Laboratory data

Task: give the experimental result for TlBr3 (298.15 K).
Answer: formation enthalpy -250 kJ/mol

Q: What formation enthalpy has been measured for Al(OH)3 (gibbsite, average of literature values, 298 K)?
A: -1293.2 kJ/mol.

Q: What formation enthalpy has been measured for Fe3C (cementite, 298 K)?
A: 25.1 kJ/mol.

Task: give the experimental result for LiHS.
Answer: formation enthalpy -254.4 kJ/mol